Laboratory data

composition	resistivity (measured) [μΩ cm]
Po (298 K)	46